Nd2Ti2O7 (ceramic, at 9.1 GHz) by measurement -> static permittivity 36